Reported measurements

Experiments find that InAs0.315Sb0.685 (polycrystal, 333 K) has an electron mass of 0.0155 m_e.
Experiments find that Pb0.995Sn0.005Te0.847Se0.15I0.003 (Fm-3m, 2.1e+19 carriers per cm³, rock-salt, density-of-states, n-type, iodine-doped, 298 K) has an electron mass of 0.35 m_e.
Experiments find that Si (density-of-states, 4 K) has an electron mass of 1.1 m_e.
Experiment gives Ge (transport (conductivity) mass, 298 K) an electron mass of 0.12 m_e.